Mn (α) | measured | Debye temperature 476 K
Co (calorimetric) | measured | Debye temperature 410 K
MgAl2O4 (elastic, 1000 K) | measured | Debye temperature 830 K
Hg (α) | measured | Debye temperature 72 K
Ti3GeC2 (312 MAX phase, elastic) | measured | Debye temperature 725 K
NH4Br (solid) | measured | Debye temperature 223 K
SiC (P63mc, 4H, 300 K) | measured | Debye temperature 1300 K
Hf20Nb21Ta20Ti19Zr20 (Im-3m, calorimetric) | measured | Debye temperature 212 K
Ag (from T-cubed law below 20 K, calorimetric) | measured | Debye temperature 229 K
I2 (for T near half the Debye temperature, calorimetric) | measured | Debye temperature 105 K
Na (from low-temperature specific heat, calorimetric) | measured | Debye temperature 153 K
Ta (mostly from low-temperature calorimetry) | measured | Debye temperature 240 K
Au (from heat capacity at T near half the Debye temperature, calorimetric) | measured | Debye temperature 180 K
Eu1.85Ce0.15CuO4 (I4/mmm, ceramic, T', Eu site only, not whole lattice; argon annealed 885 C, for Eu) | measured | Debye temperature 179 K
Tl (P63/mmc, hcp) | measured | Debye temperature 79 K
Al (Fm-3m, fcc, diffraction, 298 K) | measured | Debye temperature 387 K